Energy gap
- PrRu4Sb12: 0 eV
- YbOs4Sb12: 0 eV